Experimental results

[experimental] Zn0.3Fe2.7O4 (powder, spinel, relative to alpha-Fe at room temperature, octahedral B site, magnetic component, for Fe, 298 K): isomer shift = 0.54 mm/s
[experimental] GeI4 (129I, relative to ZnTe, for I, 85 K): isomer shift = 0.48 mm/s
[experimental] EuFe2(As0.87P0.13)2 (relative to metallic iron, total spectral shift, for Fe, 4.2 K): isomer shift = 0.5 mm/s
[experimental] KSbF6 (relative to InSb, for Sb, 4.2 K): isomer shift = 12.3 mm/s
[experimental] Co(NH3)6FeCl6 (against metallic iron, for Fe, 78 K): isomer shift = 0.5 mm/s
[experimental] CaFe3Si2O8(OH) (ilvaite, relative to Fe; Fe3+, area fraction 0.38, for Fe, 298 K): isomer shift = 0.48 mm/s
[experimental] FeNiF5(H2O)7 (relative to metallic Fe, for Fe, 293 K): isomer shift = 0.42 mm/s
[experimental] Mn2SnO4 (Fd-3m, spinel, against SnO2; octahedral Sn4+, for Sn, 298 K): isomer shift = 0.25 mm/s
[experimental] La0.8Sr0.2Mn0.98Fe0.02O3 (R-3c, polycrystal, rhombohedral R-3c, relative to bcc Fe at room temperature, for Fe, 298 K): isomer shift = 0.37 mm/s
[experimental] ICl (against ZnTe, 129I scale, for I): isomer shift = 1.73 mm/s
[experimental] Fe (against Pt(Co) source at 298 K, for Fe, 298 K): isomer shift = -0.347 mm/s
[experimental] UOTe (against Cu(I) source at 80 K, for Te, 180 K): isomer shift = 0.47 mm/s
[experimental] I2 (127I, relative to ZnTe, for I): isomer shift = -0.58 mm/s
[experimental] KAu(CN)2 (against Pt source, for Au, 4.2 K): isomer shift = 3.07 mm/s
[experimental] KFe3AlSi3O10(OH)2 (annite, Fe2+, relative to alpha-Fe, for Fe, 4 K): isomer shift = 1.365 mm/s
[experimental] CoFeF5(H2O)7 (Fe3+ in FeF5(OH2) octahedra, relative to metallic iron at RT, for Fe, 297 K): isomer shift = 0.399 mm/s
[experimental] NaFeF4 (powder, relative to α-Fe at room temperature, for Fe, 293 K): isomer shift = 0.457 mm/s
[experimental] FeOOH (akaganéite (β), relative to metallic iron, for Fe, 298 K): isomer shift = 0.35 mm/s
[experimental] SnF2 (relative to grey Sn, for Sn): isomer shift = 1.55 mm/s
[experimental] ErI3 (129I, relative to ZnTe, for I, 77 K): isomer shift = -0.29 mm/s
[experimental] Cu3(Fe(CN)6)2 (relative to sodium nitroprusside, for Fe, 298 K): isomer shift = 0.1 mm/s
[experimental] SnCl2 (relative to SnO2; center shift, for Sn, 77 K): isomer shift = 4.08 mm/s
[experimental] Mg0.065Mn1.134Fe1.801O4 (powder, against Co57 in stainless steel source, for Fe): isomer shift = 0.5 mm/s
[experimental] Cd0.99Fe0.01F2 (Fm-3m, fluorite, relative to Fe metal at 296 K, Fe2+ on cubic Cd site, for Fe, 296 K): isomer shift = 1.444 mm/s